As measured, Zn2VO4 (Fd-3m) is found to have a density of 5200 kg/m³.
Ti (α, 293 K) was studied experimentally, and its density equals 4540 kg/m³.
Ag (273 K) was studied experimentally, and its density equals 10500 kg/m³.
As measured, Pb (293 K) is found to have a density of 11300 kg/m³.
TiO2 (P42/mnm, rutile, 200 K) was studied experimentally, and its density equals 4270 kg/m³.
As measured, Mg2TiO4 (cubic) is found to have a density of 3530 kg/m³.
CuMn2O4 (Fd-3m) was studied experimentally, and its density equals 5270 kg/m³.
As measured, Bi (α, 293 K) is found to have a density of 9790 kg/m³.
Mg (P63/mmc, hcp, solid at the melting point, 924 K) was studied experimentally, and its density equals 1660 kg/m³.
As measured, NbSi2 (hexagonal) is found to have a density of 5690 kg/m³.
Nb8W9O47 (P21212) was studied experimentally, and its density equals 5950 kg/m³.
As measured, Ba(OH)2(H2O)8 (297 K) is found to have a density of 2070 kg/m³.
As measured, Ag (1000 K) is found to have a density of 10000 kg/m³.
As measured, CdO (cubic, 298 K) is found to have a density of 8150 kg/m³.
As measured, NdOOH (P21/m, monoclinic) is found to have a density of 5840 kg/m³.
As measured, Fe0.65Co0.35 (Im-3m, bcc (A2)) is found to have a density of 8110 kg/m³.
Be (representative value) was studied experimentally, and its density equals 1840 kg/m³.
As measured, Nb26W4O77 (C2) is found to have a density of 4900 kg/m³.
RuO4 (294 K) was studied experimentally, and its density equals 3290 kg/m³.
Te (hcp) was studied experimentally, and its density equals 6240 kg/m³.
As measured, Po (α-Po, 298 K) is found to have a density of 9320 kg/m³.
V (298 K) was studied experimentally, and its density equals 6000 kg/m³.
As measured, Bi (polycrystal, 100 K) is found to have a density of 9870 kg/m³.
SiC (high purity, 293 K) was studied experimentally, and its density equals 3160 kg/m³.